- Fe2SiO4 (α (olivine), 300 K): pressure derivative of the bulk modulus (measured) 5.2
- Mg: pressure derivative of the bulk modulus (measured) 4.2
- MgO (isothermal, third-order Birch-Murnaghan fit, 300 K): pressure derivative of the bulk modulus (measured) 4.1
- ZrSiO4: pressure derivative of the bulk modulus (measured) 8.2
- NaI (Fm-3m, NaCl structure, adiabatic, dB_S/dP, 298 K): pressure derivative of the bulk modulus (measured) 5.4
- As: pressure derivative of the bulk modulus (measured) 4.3
- C70 (mcc, 185 K): pressure derivative of the bulk modulus (measured) 14
- Al (300 K): pressure derivative of the bulk modulus (measured) 4.8
- H2O (ice VII, extrapolated from 2.3-128 GPa data, 298 K): pressure derivative of the bulk modulus (measured) 4.15
- NaNO3: pressure derivative of the bulk modulus (measured) 5.9
- Al63Cu24Fe13 (powder, icosahedral quasicrystal, Vinet EOS fit, 298 K): pressure derivative of the bulk modulus (measured) 5.06
- Mg2SiO4 (Imma, polycrystal, wadsleyite, adiabatic, hydrous with 0.73 wt% H2O): pressure derivative of the bulk modulus (measured) 4.84
- Ir: pressure derivative of the bulk modulus (measured) 4.8
- W (Im-3m, polycrystal, bcc): pressure derivative of the bulk modulus (measured) 4
- NaI: pressure derivative of the bulk modulus (measured) 4.2
- FeH (γ, third-order Birch-Murnaghan fit to 12-54 GPa decompression data, extrapolated to zero pressure, 300 K): pressure derivative of the bulk modulus (measured) 11.7
- NH4Al(SO4)2(H2O)12 (adiabatic modulus, 298 K): pressure derivative of the bulk modulus (measured) 1.48
- Mg2SiO4 (β, wadsleyite, adiabatic): pressure derivative of the bulk modulus (measured) 4.8
- NaI (NaCl structure, from pressure derivatives of single-crystal elastic constants): pressure derivative of the bulk modulus (measured) 5.4
- Mg1.90Fe0.10SiO4 (Fd-3m, ringwoodite, hydrous with 0.79 wt% H2O): pressure derivative of the bulk modulus (measured) 6.2
- KI (Fm-3m, NaCl structure, adiabatic, dB_S/dP, 298 K): pressure derivative of the bulk modulus (measured) 5.47
- Ne (solid, 20 K): pressure derivative of the bulk modulus (measured) 8.5
- MgO (Fm-3m, periclase, adiabatic modulus, 298 K): pressure derivative of the bulk modulus (measured) 4.49
- CaMgSi2O6 (diopside): pressure derivative of the bulk modulus (measured) 4.5